Values from experiment

When CdSe (low carrier density, Hall, 300 K) is measured, the electron mobility is 650 cm²/(V s). Researchers measured C (Fd-3m, diamond, natural type IIa) and found that its electron mobility is 2400 cm²/(V s). Researchers measured GaAs (2.1e+18 carriers per cm³, n-type, Si-doped, compensation 0.47, Hall, 110 K) and found that its electron mobility is 1410 cm²/(V s). Researchers measured In0.52Ga0.48As (4.6e+16 carriers per cm³, n-type, undoped, 300 K) and found that its electron mobility is 7640 cm²/(V s).